- NiCl2: band gap (experimental) 4.7 eV
- NaTaO3 (perovskite, approximate value): band gap (experimental) 4.0 eV
- CuCl (direct, at or below 4.2 K, 4.2 K): band gap (experimental) 3.4 eV
- Se (amorphous, red amorphous, 300 K): band gap (experimental) 2.1 eV